CoSi2 (cubic, 298 K) by measurement -> standard entropy 64 J/(mol K)
Ga (Cmce, α-Ga, 298 K) by measurement -> standard entropy 40.727 J/(mol K)
SiS2 (orthorhombic, 298 K) by measurement -> standard entropy 80.3 J/(mol K)
P (yellow (white), 298 K) by measurement -> standard entropy 41 J/(mol K)
CuSO4(H2O)5 (chalcanthite, 298 K) by measurement -> standard entropy 301.2 J/(mol K)
CaSe (298 K) by measurement -> standard entropy 69.1 J/(mol K)
Na2MoO4 (298 K) by measurement -> standard entropy 159.7 J/(mol K)
Be2SiO4 (rhombohedral, 298 K) by measurement -> standard entropy 64.4 J/(mol K)
Sc (hexagonal, 298.15 K) by measurement -> standard entropy 34.64 J/(mol K)
MoO3 (298.15 K) by measurement -> standard entropy 77.74 J/(mol K)
SiO2 (coesite, 298 K) by measurement -> standard entropy 40.3 J/(mol K)
Bi (298 K) by measurement -> standard entropy 56.9 J/(mol K)
NiSO4(H2O)7 (orthorhombic, 298 K) by measurement -> standard entropy 379 J/(mol K)
GdF3 (orthorhombic, 298 K) by measurement -> standard entropy 114.8 J/(mol K)
K2SO4 (Pnma, α (arcanite), orthorhombic, 298.15 K) by measurement -> standard entropy 175.54 J/(mol K)
Al2SiO5 (sillimanite, 298 K) by measurement -> standard entropy 95.79 J/(mol K)
MgSO4 (298 K) by measurement -> standard entropy 91.96 J/(mol K)
Au2O3 (298 K) by measurement -> standard entropy 126 J/(mol K)
NH4Br (solid, 298 K) by measurement -> standard entropy 110 J/(mol K)
FeBr3 (298 K) by measurement -> standard entropy 173.6 J/(mol K)
Ag2Se (orthorhombic, 298 K) by measurement -> standard entropy 150.7 J/(mol K)
MgAl2O4 (spinel, 298 K) by measurement -> standard entropy 82 J/(mol K)
P4 (298 K) by measurement -> standard entropy 164.4 J/(mol K)
SbBr3 (orthorhombic) by measurement -> standard entropy 207 J/(mol K)